Calcium lanthanum sulphide (CaLa2S4) (Eg = 2.7 eV) is a semiconductor.

Ca5Ga2Sb6 exhibits a band gap of 0.43 eV.